Laboratory data

| composition | core-level binding energy [eV], measured |
|---|---|
| HgO (O 1s, average of database entries, for O) | 529.9 |
| BaWO4 (powder, 4f5/2, for W) | 36.78 |
| Se76Te20Sb4 (3d5/2, approximate, for Se) | 55 |
| POBr3 (2p, for P) | 134.4 |
| Fe7S8 (pyrrhotite, 2p3/2, for Fe) | 707.45 |
| Ti (2p1/2, for Ti) | 459.9 |
| Dy (4d, doublet not resolved, for Dy) | 153.6 |
| WO3 (powder, monoclinic, 4f7/2, W6+, untreated, for W) | 35.6 |
| C3N4 (powder, graphitic, N 1s, sp3 nitrogen bonded to three carbons, for N) | 399.7 |
| Cr (2p1/2, for Cr) | 583.4 |
| Si ((001) face, 2.2e+19 carriers per cm³, 2p3/2, n+ type, water-saturated 2x1 surface, includes surface band bending, for Si) | 99.41 |
| NaCl (2s, for Cl) | 269.4 |
| Th (5p3/2, for Th) | 182 |
| MnI2 (2p3/2, for Mn) | 641.9 |
| SiO2 (1s, C 1s = 285.0 eV reference, for O) | 532.8 |
| FeOOH (Fe 2p1/2, component in corrosion layer on steel, chloride solution, for Fe) | 725.5 |